Experimental results

## CePO4 (P21/c, monazite, 473 K)
Lab-measured results
linear thermal expansion coefficient: 9 10⁻⁶/K

## Y3Al5O12
Lab-measured results
linear thermal expansion coefficient: 7 10⁻⁶/K

## Al2O3 (ceramic, 99.8% purity)
Lab-measured results
linear thermal expansion coefficient: 8.2 10⁻⁶/K

## Cu3Au (Cu3Au I, ordered, 100 K)
Lab-measured results
linear thermal expansion coefficient: 10.7 10⁻⁶/K

## Zr2Be17 (mean, 80-2700 F, 300 to 1755 K)
Lab-measured results
linear thermal expansion coefficient: 15.1 10⁻⁶/K

## TiO2 (brookite, along a, 1173 K)
Lab-measured results
linear thermal expansion coefficient: 6.8 10⁻⁶/K

## SiC (ceramic, heating-element material, 293 to 1273 K)
Lab-measured results
linear thermal expansion coefficient: 5.2 10⁻⁶/K

## SnO2
Lab-measured results
linear thermal expansion coefficient: 3.53 10⁻⁶/K

## Er (P63/mmc, hcp, average over directions)
Lab-measured results
linear thermal expansion coefficient: 12.3 10⁻⁶/K

## Ge (293 K)
Lab-measured results
linear thermal expansion coefficient: 5.74 10⁻⁶/K

## SiO2 (quartz, along c, 273 K)
Lab-measured results
linear thermal expansion coefficient: 6.99 10⁻⁶/K

## MoO3 (orthorhombic layer structure, Pbnm, along a, 298 K)
Lab-measured results
linear thermal expansion coefficient: 9 10⁻⁶/K

## Sr2FeMoO6 (perovskite, oxygen-deficient, in N2, 300 to 1273 K)
Lab-measured results
linear thermal expansion coefficient: 13.9 10⁻⁶/K

## Mg (P63/mmc, hcp, 273 to 373 K)
Lab-measured results
linear thermal expansion coefficient: 26 10⁻⁶/K

## ZrSiO4 (zircon, approximate)
Lab-measured results
linear thermal expansion coefficient: 5 10⁻⁶/K

## Mg0.5AlSi2O6 (high-quartz type, along a, 293 to 1073 K)
Lab-measured results
linear thermal expansion coefficient: 2.7 10⁻⁶/K

## NaAlSi2O6 (keatite type, along c, 293 to 1073 K)
Lab-measured results
linear thermal expansion coefficient: 3.4 10⁻⁶/K

## Mn (82 to 273 K)
Lab-measured results
linear thermal expansion coefficient: 15.95 10⁻⁶/K

## La0.5Sr0.5MnO3 (298 to 1173 K)
Lab-measured results
linear thermal expansion coefficient: 12.6 10⁻⁶/K

## Y2SiO5 (approximate value)
Lab-measured results
linear thermal expansion coefficient: 8 10⁻⁶/K

## Gd (average over axes, 100 K)
Lab-measured results
linear thermal expansion coefficient: 5.2 10⁻⁶/K

## Ba (Im-3m, bcc, 273 to 373 K)
Lab-measured results
linear thermal expansion coefficient: 19 10⁻⁶/K

## Si3N4 (amorphous, film, LPCVD, contains 4-8 at.% H)
Lab-measured results
linear thermal expansion coefficient: 4 10⁻⁶/K

## TlCl (298 K)
Lab-measured results
linear thermal expansion coefficient: 53.5 10⁻⁶/K